- Ti (polycrystal, beta, low-energy term of two-exponential fit, for V, 1173 to 1818 K): activation energy of diffusion (lab-measured) 32.2 kcal/mol
- NiCr2O4 (for Ni): activation energy of diffusion (lab-measured) 65 kcal/mol
- U (Im-3m, polycrystal, γ, for Zr, 1073 to 1273 K): activation energy of diffusion (lab-measured) 16.5 kcal/mol
- Fe0.9Pd0.1 (polycrystal, for Fe, 1373 to 1523 K): activation energy of diffusion (lab-measured) 66.3 kcal/mol